Measurements on Cd(ClO4)2(H2O)6 (298 K) yield a formation enthalpy of -490.6 kcal/mol. By experiment, one obtains for Ca3SiO5 (298 K) a formation enthalpy of -688 kcal/mol. By experiment, one obtains for V2O2 (298 K) a formation enthalpy of -195 kcal/mol. By experiment, one obtains for OsS2 (298 K) a formation enthalpy of -35 kcal/mol.